Experimental results

composition	elastic constant C44 (lab-measured) [GPa]
Fe (low reliability, 80 K)	121
Ge (Fd-3m, diamond, 298 K)	68